Laboratory data

compound	density (lab-measured) [g/cm³]
CdK2(SO4)2(H2O) (triclinic)	2.922
FeS2 (Pnnm, marcasite, given as specific gravity)	4.89
KMg3(AlSi3O10)(OH)2 (phlogopite)	2.86
Zn4Si2O7(OH)2(H2O) (hemimorphite, specific gravity)	3.45
Lu	9.9
CaSiO3 (cubic perovskite, 298 K)	4.2
Os (at STP)	22.5
Fe3C (cementite, specific gravity, phase in cast iron)	7.66
NaAlSi2O6 (jadeite, natural, 298 K)	3.35
LaCl3	3.8
AlN (ceramic, sintered)	3.25
InPO4(H2O) (triclinic, calculated from X-ray cell)	4.088
Sr(Ga0.5Sb0.5)O3 (perovskite-type)	6.319
BaCdGeS4 (orthorhombic, directly measured, not X-ray)	3.96
Cu2(PO4)(OH) (libethenite)	4
ZnCaOS (hexagonal, calculated from lattice parameters)	3.66
Ho (P63/mmc, hcp, 298 K)	8.797
Al6Si2O13 (ceramic, mullite, true density, sintered at 1700-1750 C, 72 wt% Al2O3)	3.15
U (α, 298 K)	19.07
TiO2 (powder, anatase, pigment, given as specific gravity)	3.9
Li2TeCl6(H2O)6 (298 K)	2.305
La	6.163
U (initial density of shock-test sample)	18.95
PdO	8.31
In2Te3 (F-43m, α, ordered-vacancy zincblende type, probably mixture of two ordered phases)	5.79
LuB66 (cubic, theoretical density)	2.76
PbWO4	8.2
FeBe12	2.446
Al2O3 (α, true density, gray fused alumina)	3.98
Mg2Sn (Fm-3m, antifluorite)	3.53
MgF2 (sellaite)	3.148
Li2CO3 (C2/c, zabuyelite, 289 K)	2.09